{"formula": "GaAs (n-type, NH4OH:H2O cleaned, contact annealed at 350 C, with Cu)", "source": "measured", "Schottky barrier for electrons [eV]": 0.86}
{"formula": "SiC (P63mc, 6H, n-type, annealed at 500-900 C, with CoSi2)", "source": "measured", "Schottky barrier for electrons [eV]": 0.96}
{"formula": "Si ((001) face, n-type, extrapolated to ideality factor 1, laterally homogeneous, with Au, 100 to 350 K)", "source": "measured", "Schottky barrier for electrons [eV]": 0.86}
{"formula": "SiC (n-type, highest reported value, with Al, 300 K)", "source": "measured", "Schottky barrier for electrons [eV]": 1.3}
{"formula": "CdS (n-type, highest reported value, with Ag, 300 K)", "source": "measured", "Schottky barrier for electrons [eV]": 0.56}
{"formula": "MoS2 (monolayer, with Au)", "source": "measured", "Schottky barrier for electrons [eV]": 0.2}
{"formula": "Si (n-type, baseline device without purposeful interfacial oxide, with Ag)", "source": "measured", "Schottky barrier for electrons [eV]": 0.69}
{"formula": "Si (n-type, baseline device without purposeful interfacial oxide, with Pd)", "source": "measured", "Schottky barrier for electrons [eV]": 0.73}
{"formula": "Si ((111) face, n-type, lattice-matched epitaxial silicide, type B orientation, approximate, with NiSi2)", "source": "measured", "Schottky barrier for electrons [eV]": 0.78}
{"formula": "GaAs (n-type, apparent barrier, as-deposited, inhomogeneous interface, with Al)", "source": "measured", "Schottky barrier for electrons [eV]": 0.7}
{"formula": "Si ((001) face, n-type, local value at one of two spots, on or beside a dislocation, with CoSi2)", "source": "measured", "Schottky barrier for electrons [eV]": 0.68}
{"formula": "GaAs ((110) face, n-type, clean UHV-cleaved surface, unannealed, with Au, I-V)", "source": "measured", "Schottky barrier for electrons [eV]": 0.92}
{"formula": "GaAs ((100) face, n-type, same for c(4x4), c(2x8) and (4x6) starting surfaces, with Al)", "source": "measured", "Schottky barrier for electrons [eV]": 0.78}
{"formula": "SiC (P63mc, (0001) face, 4H, n-type, as-deposited contact, with W)", "source": "measured", "Schottky barrier for electrons [eV]": 1.17}
{"formula": "ZnO (film, (0001) face, N-doped, Zn-polar, grown at 400 C, ideality factor 3.2, with Au)", "source": "measured", "Schottky barrier for electrons [eV]": 0.55}
{"formula": "GaAs (film, 1e+16 carriers per cm³, MOCVD-grown GaAs, metal deposited in UHV, with Ru)", "source": "measured", "Schottky barrier for electrons [eV]": 0.86}